Measured properties

| composition | static permittivity, measured |
|---|---|
| Si3N4 (amorphous, film, 1500 A film deposited at 1000 C from SiCl4/NH3) | 7.3 |
| KCr(SO4)2(H2O)12 (at 175 kHz, 100 to 240 K) | 6.5 |